C (diamond, Debye curve fitted at T near the Debye temperature, calorimetric) was studied experimentally, and its Debye temperature equals 1840 K.

NbNi2Ga (Heusler) was studied experimentally, and its Debye temperature equals 240 K.

As measured, PbTe (100 K) is found to have a Debye temperature of 136 K.

Ti0.92Rh0.08 (cubic, calorimetric) was studied experimentally, and its Debye temperature equals 290 K.